{"formula": "SiC (ceramic, dense ceramic)", "source": "experimental", "thermal conductivity [W/(m K)]": 70}
{"formula": "Al2O3 (R-3c, α, corundum (ruby), ruby, about 0.05% Cr2O3, 293 K)", "source": "experimental", "thermal conductivity [W/(m K)]": 42}